Reported measurements

In the laboratory, Fe (bcc, transverse strain along cube axis; derived from single-crystal elastic constants, along [100]) shows a Poisson's ratio of 0.37.

In the laboratory, SiC (ceramic, hot pressed, approximate, 298 K) shows a Poisson's ratio of 0.2.

In the laboratory, TiO2 (ceramic, typical, dense ceramic) shows a Poisson's ratio of 0.25.

According to lab measurements, Sm0.91Y0.09S (Fm-3m, NaCl type, transverse strain along [001], along [110]) has a Poisson's ratio of 0.024.